Values from experiment

[measured] Fe0.877Si0.123 (6.6 wt% Si, cooled at 1000 C/h from 1200 C): Vickers hardness = 430 kgf/mm²
[measured] NbC (Fm-3m, rock salt): Vickers hardness = 2470 kgf/mm²
[measured] W2C: Vickers hardness = 1845 kgf/mm²
[measured] Cu3AsS4 (enargite, natural mineral, mean of reported values): Vickers hardness = 192 kgf/mm²
[measured] Ag (Fm-3m, fcc): Vickers hardness = 25 kgf/mm²
[measured] Pt0.798Ir0.202 (20 wt% Ir): Vickers hardness = 200 kgf/mm²
[measured] MoSi2 (I4/mmm, C11b): Vickers hardness = 1290 kgf/mm²
[measured] U2Ti4O12(OH)2 (orthobrannerite, metamict natural mineral, 100 g load): Vickers hardness = 525 kgf/mm²
[measured] TaC (face-centred cubic): Vickers hardness = 1600 kgf/mm²
[measured] ZrO2 (HV0.2, 0.2 kgf load): Vickers hardness = 1100 kgf/mm²
[measured] Si3N4 (ceramic, approximate): Vickers hardness = 2030 kgf/mm²
[measured] VC (face-centred cubic): Vickers hardness = 2094 kgf/mm²
[measured] BN (cubic, microhardness): Vickers hardness = 4000 kgf/mm²
[measured] Co (polycrystal, annealed, 99.65% Co, 294 K): Vickers hardness = 125 kgf/mm²
[measured] Fe3S4 (Fd-3m, greigite): Vickers hardness = 312 kgf/mm²
[measured] Pt0.823Ti0.177 (solution treated at 1000 C, 5 wt% Ti): Vickers hardness = 420 kgf/mm²